Experimental results

- CdCO3 (R-3c, G0_1 type): unit cell (experimental) a = 4.96 Å, c = 16.33 Å
- ErK(PO3)4 (type VII): unit cell (experimental) a = 11.75 Å, b = 10.325 Å, c = 17.31 Å
- BaS (Fm-3m, rock salt): unit cell (experimental) a = 6.386 Å
- YBa2Cu3O7 (orthorhombic): unit cell (experimental) a = 3.818 Å, b = 3.884 Å, c = 11.683 Å
- LaOCl (P4/nmm, PbFCl type): unit cell (experimental) a = 4.109 Å, c = 6.865 Å
- MgFe2O4 (Fd-3m, powder, spinel): unit cell (experimental) a = 8.397 Å
- Au5Hg8 (I-43m, Cu5Zn8 type): unit cell (experimental) a = 9.92 Å
- Al2Cu (θ' (tetragonal)): unit cell (experimental) a = 4.04 Å
- Tb2O2Bi (I4/mmm, powder, ThCr2Si2 type, nominal starting composition Tb2O1.6Bi1.4): unit cell (experimental) a = 3.9 Å, c = 13.326 Å
- Na (bcc, 293 K): unit cell (experimental) a = 4.282 Å
- Tl2NaBi(NO2)6 (J2_1 or related): unit cell (experimental) a = 11.03 Å
- Sc2Pb2Si2O9: unit cell (experimental) a = 7 Å, b = 11.3 Å, c = 10.42 Å
- FeGa2O4 (Fd-3m, inverse spinel): unit cell (experimental) a = 8.36 Å
- Ni5Zr (fcc): unit cell (experimental) a = 6.71 Å
- YBa2Cu3O6.74 (powder, orthorhombic, 298 K): unit cell (experimental) a = 3.818 Å, b = 3.889 Å, c = 11.668 Å
- LaCu6.5In6.5 (Fm-3c, NaZn13 type): unit cell (experimental) a = 12.442 Å
- PbWO4 (tetragonal): unit cell (experimental) a = 5.44 Å, c = 12.01 Å
- PdH0.008 (Fm-3m, α (fcc Pd lattice), 293 K): unit cell (experimental) a = 3.894 Å
- NH4CoF3 (Pm-3m, cubic perovskite, 298 K): unit cell (experimental) a = 4.127 Å
- CoGa3 (P-4n2, IrIn3 type): unit cell (experimental) a = 6.26 Å, c = 6.48 Å
- Li0.12Na0.88Ta0.05Nb0.95O3 (ceramic, orthorhombic Pbnm, hyper-hardened (rapidly quenched), coexisting with R3c phase): unit cell (experimental) a = 5.497 Å, b = 5.563 Å, c = 7.751 Å
- PtHg2 (PtHg2 type, tetragonal): unit cell (experimental) a = 4.675 Å, c = 2.918 Å
- Sb2O4 (α (cervantite)): unit cell (experimental) a = 5.436 Å, b = 4.81 Å, c = 11.76 Å
- Pb3Bi2S6 (lillianite, minor Ag): unit cell (experimental) a = 13.54 Å, b = 20.45 Å, c = 4.1 Å